Experimental results

Experiment gives Si ((100) face, n-type Si; contact is Ti-W alloy, with TiW) a Schottky barrier for electrons of 0.68 eV. Experiments find that InP (n-type, with Au, 300 K) has a Schottky barrier for electrons of 0.49 eV. Experiments find that SiC (F-43m, film, (100) face, 3C, grown on Si, with Pd) has a Schottky barrier for electrons of 0.95 eV. Experiments find that GaAs ((110) face, n-type, clean surface, with Ni) has a Schottky barrier for electrons of 0.77 eV. Experiment gives Si (n-type, with TiSi2) a Schottky barrier for electrons of 0.52 eV. Experiment gives Si (n-type, lowest published value, with ErSi1.7) a Schottky barrier for electrons of 0.27 eV. Experiments find that Si (n-type, with TiSi2) has a Schottky barrier for electrons of 0.58 eV. Experiments find that Al2O3 (amorphous, film, ALD film on (100) Si, not crystallized, with Cu) has a Schottky barrier for electrons of 3.6 eV. Experiments find that AlN (film, apparent barrier, ideality factor 5.5, inhomogeneous interface, 2 nm GaN cap, Si-doped, with Pt, 293 K) has a Schottky barrier for electrons of 0.9 eV. Experiment gives SiC (4H, highest reported value, with Ti) a Schottky barrier for electrons of 1.1 eV. Experiment gives GaAs ((100) face, n-type, approximate, epitaxial contact deposited at 350 C and annealed at about 580 C, with Sc0.3Er0.7As) a Schottky barrier for electrons of 1.03 eV. Experiments find that CdS (n-type, chemically treated surface, with Au) has a Schottky barrier for electrons of 0.68 eV. Experiment gives Ge ((111) face, 2.5e+15 carriers per cm³, Sb-doped n-type, mean of Gaussian distribution over contacts, effective barrier from non-ideal diodes, with Pd, 298 K) a Schottky barrier for electrons of 0.529 eV. Experiments find that GaAs (vacuum cleaved, with Be, 300 K) has a Schottky barrier for electrons of 0.82 eV. Experiments find that GaN (n-type, with Pd) has a Schottky barrier for electrons of 1.11 eV. Experiments find that CdTe (n-type, clean surface, approximate, lower of two recurring values, with Au) has a Schottky barrier for electrons of 0.6 eV. Experiment gives GaAs ((100) face, n-type, S at interface, with Au) a Schottky barrier for electrons of 1 eV. Experiments find that GaAs ((110) face, n-type, cleaved surface, Ag up to 20 monolayers, with Ag) has a Schottky barrier for electrons of 0.89 eV. Experiment gives Si (n-type; contact is a silicide of the listed metal, with W) a Schottky barrier for electrons of 0.65 eV. Experiments find that SiC (3C, n-type, with Pt, 300 K) has a Schottky barrier for electrons of 0.95 eV. Experiments find that SiC (P63mc, 6H, with Co) has a Schottky barrier for electrons of 1.14 eV. Experiment gives Si (n-type Si, silicide formed by reacting pure metal film on Si, with PtSi) a Schottky barrier for electrons of 0.87 eV. Experiments find that GaAs (n-type; average where reported values spread, with Hf, 300 K) has a Schottky barrier for electrons of 0.82 eV. Experiment gives GaN (film, 5e+16 carriers per cm³, n-type, MBE, as-grown surface, with Ni) a Schottky barrier for electrons of 0.8 eV.